Laboratory data

compound	bond length (experimental) [Å]
LiAs (for As-As)	2.45
RuO2 (P42/mnm, rutile, two axial bonds of octahedron, for Ru-O)	1.942
Ce2O3 (La2O3 type, mean M-O distance, seven-coordinate metal, for Ce-O)	2.505
NdO (Fm-3m, NaCl type (B1), for Nd-O)	2.51
NaCl (cation-anion distance, half the cubic cell edge, for Na-Cl)	2.81
CuH10(AsO4)4 (P-1, shortest Cu-O, for Cu-O)	1.943
BaAlSi3O8(OH) (cymrite, twelve equal Ba-O distances, for Ba-O)	3.05
Ca3Fe2Si3O12 (Ia-3d, garnet, tetrahedral Z site, for Si-O)	1.643